Bandgap
- UCo2Zn20: 0 eV
- NiCo2S4: 0 eV